Laboratory data

Experiment gives Ga2O3 (film, 1s, referenced to C 1s at 284.8 eV, for O) a core-level binding energy of 530.3 eV.
Experiment gives BaTi0.96Fe0.04O3 (P4mm, ceramic, tetragonal perovskite, 2p, higher-energy peak of doublet, for Fe) a core-level binding energy of 725.88 eV.
Experiments find that CsI (5p, relative to vacuum, charging corrected, for Cs) has a core-level binding energy of 15.1 eV.
Experiment gives Ni (3p3/2, for Ni) a core-level binding energy of 66.2 eV.
Experiment gives BiVO4 (film, 4f7/2, mixed monoclinic and tetragonal film, for Bi) a core-level binding energy of 158.3 eV.
Experiments find that W (4f5/2, for W) has a core-level binding energy of 33.5 eV.
Experiment gives SiO2 (2p, C 1s at 284.8 eV, for Si) a core-level binding energy of 103.5 eV.
Experiment gives PbCl2 (4f7/2, for Pb) a core-level binding energy of 138.9 eV.
Experiment gives Ni (Ni 2p3/2, for Ni) a core-level binding energy of 852.8 eV.
Experiments find that Na2TeO4 (1s, for Na) has a core-level binding energy of 1071.1 eV.
Experiments find that GeTe2 (3d, for Ge) has a core-level binding energy of 30 eV.
Experiment gives Sn (3s, for Sn) a core-level binding energy of 884 eV.